Experimental results

By experiment, one obtains for VI3 (298 K) a standard entropy of 203.1 J/(mol K).
Measurements on PbS (galena, 298.15 K) yield a standard entropy of 91.38 J/(mol K).
Measurements on Sc (hcp, 298 K) yield a standard entropy of 34.6 J/(mol K).
By experiment, one obtains for CaMgSi2O6 (C2/c, diopside, 298 K) a standard entropy of 142.7 J/(mol K).
By experiment, one obtains for BeO (298 K) a standard entropy of 14.1 J/(mol K).
By experiment, one obtains for Hg2F2 (tetragonal) a standard entropy of 175 J/(mol K).
By experiment, one obtains for Ca10F2(PO4)6 (298 K) a standard entropy of 776.1 J/(mol K).
Measurements on FeO (298 K) yield a standard entropy of 61 J/(mol K).
Measurements on Li (298.15 K) yield a standard entropy of 29.12 J/(mol K).
Measurements on VN (298 K) yield a standard entropy of 37.3 J/(mol K).
Measurements on TlBr (298.15 K) yield a standard entropy of 120.5 J/(mol K).
Measurements on Fe2O3 (R-3c, hematite, 298 K) yield a standard entropy of 90.9 J/(mol K).
By experiment, one obtains for TiB2 (298 K) a standard entropy of 28.5 J/(mol K).
Measurements on Ni5As2 (298.15 K) yield a standard entropy of 190.63 J/(mol K).
Measurements on CuSO4 (orthorhombic, 298 K) yield a standard entropy of 113.4 J/(mol K).
By experiment, one obtains for LiOH (298 K) a standard entropy of 42.8 J/(mol K).
By experiment, one obtains for CaSO4(H2O)0.5 (298 K) a standard entropy of 134.8 J/(mol K).
Measurements on Zn2SiO4 (hexagonal, 298 K) yield a standard entropy of 131.4 J/(mol K).
Measurements on Co(OH)2 (298 K) yield a standard entropy of 79 J/(mol K).
By experiment, one obtains for B (β-rhombohedral, 298 K) a standard entropy of 6 J/(mol K).
Measurements on MnBr2 (298 K) yield a standard entropy of 138.1 J/(mol K).
Measurements on Ca3N2 (298.15 K) yield a standard entropy of 104.6 J/(mol K).
By experiment, one obtains for Dy (P63/mmc, hcp, 298 K) a standard entropy of 75.6 J/(mol K).
By experiment, one obtains for Mg (P63/mmc, hcp, 298.15 K) a standard entropy of 32.54 J/(mol K).